With a band gap of 3.6 eV, MnO is a wide-gap material.

With a band gap of 1.6 eV, ErMnO₃ is a semiconductor.